Experiments find that ZnS (cubic (point group -43m)) has a refractive index of 2.37.
Experiment gives SiO2 (at 768 nm, hexagonal, in the basal plane, 291 K) a refractive index of 1.539.
Experiments find that K3Fe(CN)6 (at 589 nm, middle principal value) has a refractive index of 1.5689.
Experiment gives CoSO4(H2O)7 (P21/c, at 589 nm, bieberite, greatest principal value) a refractive index of 1.489.
Experiments find that LaBr3 (at 380 nm, Ce-doped) has a refractive index of 2.05.
Experiment gives Li4SiO4 (at 589 nm, orthorhombic, least principal value) a refractive index of 1.594.
Experiment gives CdS (at 600 nm, hexagonal, along c) a refractive index of 2.511.
Experiments find that NH4Fe3H8(PO4)6(H2O)6 (at 589 nm, along c) has a refractive index of 1.591.
Experiment gives NaCl (at 60 nm) a refractive index of 0.88.
Experiment gives CeO2 (film) a refractive index of 2.2.
Experiment gives Sb2O3 (at 589.6 nm, orthorhombic (valentinite), middle principal value) a refractive index of 2.35.
Experiments find that ZnS (at 488 nm, cubic) has a refractive index of 2.43.
Experiment gives Ca1.935Fe0.94Na0.005K0.005Mn0.005Mg0.01Al2.135Ti0.005Si2.985O12(OH) (at 589 nm, epidote, natural, middle principal value) a refractive index of 1.762.
Experiment gives InBO3 (at 589 nm, middle principal value) a refractive index of 1.878.
Experiment gives Ba2TiSi2O8 (at 589 nm, fresnoite, in the basal plane) a refractive index of 1.775.
Experiment gives Fe2(SO4)3(H2O)11 (P-1, at 589 nm, quenstedtite, middle principal value) a refractive index of 1.566.
Experiments find that Cu (film, at 650 nm, thin film deposited in vacuum) has a refractive index of 0.142.
Experiments find that LiNbO3 (film, at 632.8 nm, film on sapphire grown at 640 C, RBS thickness, along c) has a refractive index of 2.26.
Experiment gives As2O3 (at 589 nm, claudetite, anisotropic crystal) a refractive index of 1.92.
Experiments find that K2CuCl4(H2O)2 (at 589 nm, mitscherlichite, in the basal plane) has a refractive index of 1.6485.
Experiments find that ZnSe (polycrystal, at 10600 nm, hot-pressed Irtran-4) has a refractive index of 2.4.
Experiment gives Li2S2O6(H2O)2 (at 589 nm, orthorhombic, middle principal value) a refractive index of 1.5602.
Experiments find that HFeO2 (Pnma, at 589 nm, goethite, greatest principal value) has a refractive index of 2.398.
Experiments find that FeAl2(PO4)2(OH)2(H2O)6 (at 589 nm, vauxite, greatest principal value) has a refractive index of 1.562.
Experiments find that NH4Rh(SO4)2(H2O)12 (at 589 nm, alum) has a refractive index of 1.5103.
Experiments find that NaAlSi3O8 (at 589 nm, albite, high-temperature modification, middle principal value) has a refractive index of 1.5344.
Experiments find that LiNbO3 (film, epitaxial film sputtered on c-sapphire, wavelength not clearly stated) has a refractive index of 2.32.
Experiment gives Al2O3 (film, approximate, at midpoint of transparency range) a refractive index of 1.6.
Experiment gives Al2O3 (R-3c, at 589 nm, α (corundum), along c) a refractive index of 1.763.
Experiments find that Mg2Si2O6 (Pbca, at 589 nm, enstatite, greatest principal value) has a refractive index of 1.665.
Experiment gives P (yellow) a refractive index of 2.1168.
Experiments find that (NH4)3NbO8 (greatest principal value) has a refractive index of 1.63.